Q: What activation energy of diffusion has been measured for Mg2SiO4 (forsterite, for Si)?
A: 90 kcal/mol.

Task: give the experimental result for Ti (polycrystal, β, lower-energy term of two, for Nb, 1273 to 1873 K).
Answer: activation energy of diffusion 39.3 kcal/mol

Task: give the experimental result for Ti (polycrystal, β, higher-energy term of two, for Ni, 1198 to 1873 K).
Answer: activation energy of diffusion 52.5 kcal/mol

Task: give the experimental result for Ag (Fm-3m, fcc, for Pb).
Answer: activation energy of diffusion 38.1 kcal/mol

Q: What activation energy of diffusion has been measured for Mo (Mo solid solution, interdiffusion in Mo-rich solid solution, from two temperatures, for Zr, 1923 to 2106 K)?
A: 107.3 kcal/mol.

Q: What activation energy of diffusion has been measured for LiAl11O17 (β-Al2O3, for Li, in the basal plane, 473 to 673 K)?
A: 8.71 kcal/mol.

Task: give the experimental result for Zr (chemical diffusion, for Li, 1048 to 1123 K).
Answer: activation energy of diffusion 33.7 kcal/mol

Task: give the experimental result for Pt (polycrystal, for Pt, 1598 to 1873 K).
Answer: activation energy of diffusion 68.08 kcal/mol